Experimental results

composition	Young's modulus (measured) [GPa]
BeO (whisker, along its axis, median)	414
C (polycrystal, diamond, free-standing MPACVD film, 230-270 um thick)	795
BeO (ceramic, dynamic modulus, unirradiated, density 2902 kg/m3)	340
CsI	15.9
Si3N4 (ceramic, pressureless sintered)	260
W (film, approximate)	410
Gd (low reliability)	56.2
Ti (polycrystal, pure titanium, annealed)	105
Si (film, LPCVD polysilicon)	162.8
Li0.12Na0.88TaO3 (Pnma, ceramic, orthorhombic Pbnm, hyper-fast quenched, textured ceramic)	186.9
Cd (polycrystal, as cast, 298 K)	61.29
CdS (polycrystal, hexagonal, 293 K)	42
BN (cubic)	847
Be (P63/mmc, hcp)	287
ThO2 (ceramic, unreinforced matrix)	251
WN (film)	274
Ni	213.7
Ti50Zr10Nb10Ta30 (polycrystal, bcc, cold rolled 99% then annealed at 873 K, nanocrystalline)	42
Ta (fibre, tensile modulus)	193
Al2O3 (ceramic, corundum, medical-grade, 99.9% alumina, 2.5 um grains)	380
Si (Fd-3m, diamond)	164
Al2O3 (ceramic, 99+% pure)	358.53
Al	69.8
UO2 (1363 K)	172
Ti	104.3
Sb	54.7
W (Im-3m, polycrystal, bcc)	409.6
NaCl	43.4
Pt (polycrystal, annealed at 700 C, 293 K)	171
TiN	440
Au (film, electroplated, at 50 nm indentation depth, 298 K)	72
Ru (P63/mmc, hcp, approximate)	400